Measured properties

Experiments find that Zr (P63/mmc, hcp, for Zr-Zr, 298 K) has a bond length of 3.2 Å.

Experiments find that KGa2Cl7 (bridging bond in M2X7 anion, for Ga-Cl) has a bond length of 2.3 Å.

Experiment gives Cu(NH3)4(CuI2)2 (P-1, Cu(II) site, N(1), for Cu-N) a bond length of 2.16 Å.

Experiments find that Au6Hg5 (P63/mcm, hexagonal, for Au-Hg) has a bond length of 2.799 Å.

Experiment gives Ca2Mg5Si8O22(OH)2 (tremolite, mean, octahedral M2 site, for Mg-O) a bond length of 2.077 Å.

Experiment gives Se (amorphous, first RDF peak, for Se-Se) a bond length of 2.3 Å.

Experiments find that LuPO4 (I41/amd, zircon, shorter of two Lu-O sets, for Lu-O, 1273 K) has a bond length of 2.277 Å.

Experiments find that NH4VO3 (terminal oxygen, for V-O) has a bond length of 1.66 Å.